{"formula": "Co0.726Ni0.274 (polycrystal, contains 0.1-0.2 Mg, for Co)", "source": "experimental", "activation energy of diffusion [kJ/mol]": 270.5}
{"formula": "Fe0.922Si0.078 (for Fe, 1013 to 1373 K)", "source": "experimental", "activation energy of diffusion [kJ/mol]": 244}
{"formula": "Ni (for C)", "source": "experimental", "activation energy of diffusion [kJ/mol]": 149}
{"formula": "Ag0.874In0.126 (for Ag, 773 to 1173 K)", "source": "experimental", "activation energy of diffusion [kJ/mol]": 156.6}
{"formula": "Na (for Li, 291 to 358 K)", "source": "experimental", "activation energy of diffusion [kJ/mol]": 49}
{"formula": "Al (interdiffusion, extrapolated to 0 at.% Zn, for Zn, 723 to 881 K)", "source": "experimental", "activation energy of diffusion [kJ/mol]": 124}
{"formula": "Fe (bcc, for C)", "source": "experimental", "activation energy of diffusion [kJ/mol]": 80.3}
{"formula": "TiO2 (P42/mnm, rutile, nominally dry, for O)", "source": "experimental", "activation energy of diffusion [kJ/mol]": 251}